Measured properties

- Np (β, high-temperature phase): unit cell (lab-measured) a = 4.897 Å, c = 3.388 Å